[experimental] CaNb2O6 (ceramic, at 6.9 GHz): static permittivity = 17
[experimental] SiO2 (amorphous, vitreous silica, at 1 kHz, low hydroxyl, higher alkali, 573 K): static permittivity = 4
[experimental] LiYW2O8 (ceramic, at microwave frequency): static permittivity = 15
[experimental] ZnSe (eps11, clamped and unclamped equal, at 10 kHz, 298 K): static permittivity = 9.1
[experimental] PbSO4 (293 K): static permittivity = 14
[experimental] BP (F-43m, zincblende, 300 K): static permittivity = 11
[experimental] Ca0.7Nd0.3Ti0.7Ga0.3O3 (ceramic, microwave frequency): static permittivity = 49
[experimental] Bi12GeO20 (I23): static permittivity = 40